As measured, LuFeMgO4 (R-3m, (1,1)-type) is found to have a unit cell of c = 25.25 Å.

As measured, YbNi5 (P6/mmm, CaCu5 type) is found to have a unit cell of a = 4.841 Å, c = 3.965 Å.

As measured, Al5Cr (η, orthorhombic Cmcm) is found to have a unit cell of a = 12.4 Å, b = 34.6 Å, c = 20.2 Å.

NiSe (NiAs type) was studied experimentally, and its unit cell equals a = 3.67 Å.

As measured, TiSb (P63/mmc, NiAs type) is found to have a unit cell of a = 4.07 Å, c = 6.306 Å.

Rh (Fm-3m, fcc, 293 K) was studied experimentally, and its unit cell equals a = 3.796 Å.

As measured, La0.88Sr0.12MnO3 (powder, orthorhombic perovskite, setting printed as Pcmn, 298 K) is found to have a unit cell of a = 5.509 Å, b = 5.543 Å, c = 7.794 Å.

As measured, YbBO3 (P-6c2, vaterite-like) is found to have a unit cell of a = 3.735 Å, c = 8.747 Å.

Ca10.084P5.94O27.15H3.39 (hydroxyapatite) was studied experimentally, and its unit cell equals a = 9.423 Å, c = 6.883 Å.

As measured, Mo1.01Ti0.59Cr0.59Fe0.39Ni0.21Al0.22B2 (P4/mbm, tetragonal, U3Si2 type) is found to have a unit cell of a = 5.783 Å, c = 3.134 Å.

As measured, CuCr2O4 (distorted spinel) is found to have a unit cell of a = 8.532 Å.

Na2V2(PO4)3 (monoclinic) was studied experimentally, and its unit cell equals a = 15.24 Å, b = 8.61 Å, c = 8.74 Å.

As measured, K3Na4(SiF6)3BF4 (knasibfite) is found to have a unit cell of a = 5.522 Å, b = 17.106 Å, c = 9.175 Å.

P (α-white phosphorus, 298 K) was studied experimentally, and its unit cell equals a = 18.51 Å.

SiO2 (Fd-3m, high cristobalite, high-temperature cubic phase) was studied experimentally, and its unit cell equals a = 7.13 Å.

As measured, RhSi (B31) is found to have a unit cell of b = 3.06 Å.

NiSe (R3m, millerite type, below room temperature, hexagonal cell) was studied experimentally, and its unit cell equals a = 10.005 Å, c = 3.351 Å.

Ni3Ta (polycrystal, orthorhombic, phase within multiphase Ni-Al-Ta alloy, dissolves about 2-3 at.% Al) was studied experimentally, and its unit cell equals c = 4.539 Å.

Ni5P4 (P63mc, Ni5P4 type, annealed at 550 C, with Ni2P) was studied experimentally, and its unit cell equals a = 6.792 Å, c = 10.986 Å.

As measured, LiBiO3 (powder, orthorhombic, LiSbO3 type) is found to have a unit cell of a = 8.828 Å, b = 4.913 Å, c = 10.691 Å.

NiSn (P63/mmc, NiAs type, 298 K) was studied experimentally, and its unit cell equals a = 4.048 Å, c = 5.123 Å.

CrI3 (hexagonal, 298 K) was studied experimentally, and its unit cell equals a = 6.86 Å, c = 19.88 Å.

Bi2Sr2CaCu2O8 (2212, orthorhombic, approximate, oxygen content nominal) was studied experimentally, and its unit cell equals a = 5.4 Å, b = 5.4 Å, c = 30.8 Å.

KNbO3 (cubic, 910 K) was studied experimentally, and its unit cell equals a = 4.027 Å.

As measured, (NH4)2Ni(SO4)2(H2O)6 (nickel-boussingaultite) is found to have a unit cell of a = 9.241 Å, b = 12.544 Å, c = 6.243 Å.

As measured, PbTe (Fm-3m, NaCl type (B1)) is found to have a unit cell of a = 6.44 Å.

As measured, Zn2TiO4 (Fd-3m, β, cubic spinel, prepared at 1500 C) is found to have a unit cell of a = 8.469 Å.

ZnS (F-43m, β (zincblende)) was studied experimentally, and its unit cell equals a = 5.436 Å.

As measured, Ca2GeO4 (powder, γ) is found to have a unit cell of a = 6.786 Å, b = 5.23 Å, c = 11.4 Å.

KNbO3 was studied experimentally, and its unit cell equals a = 5.697 Å, b = 5.722 Å, c = 3.971 Å.

As measured, UO3 (ε) is found to have a unit cell of a = 4 Å, b = 3.84 Å, c = 4.17 Å.

As measured, Co9S8 (Fm-3m, cubic, Co-rich limit) is found to have a unit cell of a = 9.928 Å.